Experimental results

Measurements on RbI (polaron mass) yield an electron mass of 0.72 m_e.
Measurements on ZnSe (zincblende) yield an electron mass of 0.14 m_e.
By experiment, one obtains for SiC (4H, per valley with 3 valleys, used for Richardson constant on (0001)) an electron mass of 0.4 m_e.
By experiment, one obtains for CuI (γ) an electron mass of 0.33 m_e.
Measurements on In0.53Ga0.47As yield an electron mass of 0.045 m_e.
Measurements on ZnTe (F-43m, zincblende) yield an electron mass of 0.12 m_e.
Measurements on ZnSb (lightly doped, 300 K) yield an electron mass of 0.15 m_e.
By experiment, one obtains for InP (Γ valley) an electron mass of 0.078 m_e.